Experimental results

In the laboratory, Tl2Ca2Ba2Cu3O10 (I4/mmm, approximate maximum value) shows a superconducting temperature of 128 K.